Experimental results

[measured] Na2SO4 (298.15 K): formation enthalpy = -1380 kJ/mol
[measured] UO3(H2O) (γ, monoclinic, 298.15 K): formation enthalpy = -1530 kJ/mol
[measured] (NH4)2SO4 (298 K): formation enthalpy = -1180 kJ/mol
[measured] Sm2(SO4)3(H2O)8 (monoclinic): formation enthalpy = -6300 kJ/mol
[measured] Na3PO4 (298 K): formation enthalpy = -1920 kJ/mol
[measured] Na2Ca2Si3O9 (298 K): formation enthalpy = -4880 kJ/mol
[measured] Bi2S3 (orthorhombic, 298 K): formation enthalpy = -143 kJ/mol
[measured] Al(OH)3 (gibbsite, 298 K): formation enthalpy = -1290 kJ/mol
[measured] CaSO4 (anhydrite, 298 K): formation enthalpy = -1430 kJ/mol
[measured] TiO2 (TiO2 type): formation enthalpy = -945 kJ/mol
[measured] Na2CrO4 (orthorhombic, 298 K): formation enthalpy = -1330 kJ/mol
[measured] Yb(NO3)3(H2O)5 (pentahydrate): formation enthalpy = -2720 kJ/mol
[measured] (Ni(NH3)6)Br2 (298.15 K): formation enthalpy = -924 kJ/mol
[measured] MnI2 (298 K): formation enthalpy = -243 kJ/mol
[measured] CrI3 (298 K): formation enthalpy = -200 kJ/mol
[measured] Al2O3: formation enthalpy = -1590 kJ/mol
[measured] KCN (298 K): formation enthalpy = -113 kJ/mol
[measured] MnSe (α, 298 K): formation enthalpy = -178 kJ/mol
[measured] TaBr4: formation enthalpy = -520 kJ/mol
[measured] CuCl2 (monoclinic, 298 K): formation enthalpy = -216 kJ/mol
[measured] Th7Rh3 (hexagonal, 298 K): formation enthalpy = -757 kJ/mol
[measured] NaO2 (NaCl type): formation enthalpy = -260 kJ/mol
[measured] CaAl4O7 (298 K): formation enthalpy = -4000 kJ/mol
[measured] AlPO4 (berlinite, 298 K): formation enthalpy = -1730 kJ/mol